FeO (NaCl type, for Fe-O) by measurement -> bond length 2.16 Å
BaCoO3 (BaNiO3 type, metal-metal distance along columns of face-sharing CoO6 octahedra, for Co-Co) by measurement -> bond length 2.38 Å
K3Tc2Cl8(H2O)2 (P3121, for Tc-Cl) by measurement -> bond length 2.364 Å
Al2Si4O10(OH)2 (pyrophyllite, mean tetrahedral distance, for Si-O) by measurement -> bond length 1.618 Å